{"formula": "Hf (polycrystal average from elastic constants)", "source": "lab-measured", "Young's modulus [GPa]": 142.9}
{"formula": "Sc (P63/mmc, hcp)", "source": "lab-measured", "Young's modulus [GPa]": 79.4}
{"formula": "SiC (ceramic, no porosity)", "source": "lab-measured", "Young's modulus [GPa]": 420}
{"formula": "Al (polycrystal, Hill average of single-crystal elastic constants, 298 K)", "source": "lab-measured", "Young's modulus [GPa]": 70.7}
{"formula": "Nb2AlC (211 MAX phase)", "source": "lab-measured", "Young's modulus [GPa]": 286}
{"formula": "Te", "source": "lab-measured", "Young's modulus [GPa]": 47}
{"formula": "Al (annealed, 298 K)", "source": "lab-measured", "Young's modulus [GPa]": 69}
{"formula": "Cu (film, evaporated film)", "source": "lab-measured", "Young's modulus [GPa]": 117}
{"formula": "NbC0.964 (polycrystal, hot-pressed, adjusted to zero porosity, 298 K)", "source": "lab-measured", "Young's modulus [GPa]": 490}
{"formula": "Al2O3 (ceramic, sintered body, density not fully theoretical, 1273 K)", "source": "lab-measured", "Young's modulus [GPa]": 309.89}
{"formula": "TaSi2 (ceramic, 1533 K)", "source": "lab-measured", "Young's modulus [GPa]": 340}
{"formula": "Cu (polycrystal, electrodeposited, sulfate bath, no addition agents)", "source": "lab-measured", "Young's modulus [GPa]": 98.067}
{"formula": "HfNiSn (polycrystal, half-Heusler)", "source": "lab-measured", "Young's modulus [GPa]": 161.1}
{"formula": "MgO (periclase)", "source": "lab-measured", "Young's modulus [GPa]": 307.18}
{"formula": "Au (electrodeposit)", "source": "lab-measured", "Young's modulus [GPa]": 74.5}
{"formula": "MgF2 (Irtran 1, 298 K)", "source": "lab-measured", "Young's modulus [GPa]": 114}
{"formula": "HfC (ceramic, density 11.94 g/cm3, not fully dense, 298 K)", "source": "lab-measured", "Young's modulus [GPa]": 424.4}
{"formula": "Ti0.5Nb0.5 (polycrystal, β, annealed 800 C, water quenched)", "source": "lab-measured", "Young's modulus [GPa]": 85}
{"formula": "Ni (typical value, 298 K)", "source": "lab-measured", "Young's modulus [GPa]": 207}
{"formula": "Ho (derived from other measured elastic data)", "source": "lab-measured", "Young's modulus [GPa]": 67.1}
{"formula": "ZrO2 (ceramic, hot isostatically pressed)", "source": "lab-measured", "Young's modulus [GPa]": 200}
{"formula": "ThO2", "source": "lab-measured", "Young's modulus [GPa]": 241}
{"formula": "Si (n-type, 11.7 ohm cm, along [100])", "source": "lab-measured", "Young's modulus [GPa]": 123}
{"formula": "C (Fd-3m, diamond, typical value)", "source": "lab-measured", "Young's modulus [GPa]": 1054}